As measured, TiH2 (face-centred tetragonal, low-temperature form, stable below 37 C) is found to have a unit cell of a = 4.528 Å, c = 4.279 Å.

CrSb (NiAs type) was studied experimentally, and its unit cell equals a = 4.13 Å, c = 5.51 Å.

Tl4GeS4 (monoclinic) was studied experimentally, and its unit cell equals c = 7.608 Å.

As measured, La2Co14B (P42/mnm, tetragonal, 298 K) is found to have a unit cell of c = 12.05 Å.

As measured, LuMnO3 (orthorhombic perovskite (high-pressure phase), quenched from high pressure) is found to have a unit cell of a = 5.205 Å, b = 5.79 Å, c = 7.31 Å.

As measured, LiAlSi2O6 (spodumene) is found to have a unit cell of a = 9.463 Å, b = 8.392 Å, c = 5.218 Å.

As measured, Tc8Br13(H2O)2 is found to have a unit cell of a = 7.573 Å, b = 13.428 Å, c = 12.661 Å.

WB4 (P63/mmc, hexagonal) was studied experimentally, and its unit cell equals a = 5.202 Å, c = 6.333 Å.